formula, source, elastic constant C55 [GPa]
"Na0.71Ca0.29Al1.29Si2.71O8 (plagioclase, twinned natural crystal, treated as monoclinic)", experimental, 31.4
NH4LiSO4 (285.15 K), experimental, 9.94